Values from experiment

According to lab measurements, Hg2.9AsF6 (within Hg chain, for Hg-Hg) has a bond length of 2.6 Å.
In the laboratory, Ca2(HSeO3)2(Se2O5) (C2/c, shortest of six Se-O distances, for Se-O) shows a bond length of 1.6 Å.
In the laboratory, Mg28Ge10O48 (Pbam, Mg(4)-O(8), for Mg-O) shows a bond length of 2.1 Å.
According to lab measurements, LiOH (four equal Li-O distances, for Li-O) has a bond length of 2 Å.